Table 3. Forbidden gap of some solids
Material	E_g (eV)
AgTlSe2	0.72
AgIn5S8	1.8